By experiment, one obtains for MnB2 (P6/mmm, hexagonal, 298.15 K) a standard entropy of 34.5 J/(mol K). By experiment, one obtains for Nd (298 K) a standard entropy of 71.6 J/(mol K). Measurements on NiP3 (298 K) yield a standard entropy of 98.4 J/(mol K). By experiment, one obtains for Fe3O4 (spinel, inverse spinel, includes configurational entropy, 298 K) a standard entropy of 146.1 J/(mol K). Measurements on Sr2SiO4 (298 K) yield a standard entropy of 153.13 J/(mol K). By experiment, one obtains for UO3 (orthorhombic) a standard entropy of 98.6 J/(mol K). By experiment, one obtains for K2S4 (orthorhombic) a standard entropy of 210 J/(mol K). By experiment, one obtains for AgCl (298 K) a standard entropy of 96.02 J/(mol K). Measurements on Sc (P63/mmc, α, 298 K) yield a standard entropy of 34.644 J/(mol K). By experiment, one obtains for Mo (Im-3m, bcc, 298.15 K) a standard entropy of 28.66 J/(mol K). Measurements on USi (orthorhombic) yield a standard entropy of 67 J/(mol K). Measurements on CrI2 (monoclinic, 298 K) yield a standard entropy of 169 J/(mol K). Measurements on Sb4O6 (orthorhombic, 298 K) yield a standard entropy of 282 J/(mol K). Measurements on P4S10 (298 K) yield a standard entropy of 382 J/(mol K). By experiment, one obtains for KAlSi3O8 (microcline, 298 K) a standard entropy of 214 J/(mol K). By experiment, one obtains for SrBr2(H2O)6 (298 K) a standard entropy of 405.85 J/(mol K). By experiment, one obtains for CoF3 (298 K) a standard entropy of 95.4 J/(mol K). By experiment, one obtains for Ca2MgSi2O7 (P-421m, akermanite, 298 K) a standard entropy of 212.5 J/(mol K). By experiment, one obtains for GeP (298.15 K) a standard entropy of 63 J/(mol K). By experiment, one obtains for MgBr2 a standard entropy of 117.15 J/(mol K). By experiment, one obtains for Ba(ClO3)2 a standard entropy of 234 J/(mol K). Measurements on ThC (298 K) yield a standard entropy of 59 J/(mol K). By experiment, one obtains for As (298 K) a standard entropy of 35 J/(mol K). By experiment, one obtains for MoI3 (298 K) a standard entropy of 209 J/(mol K).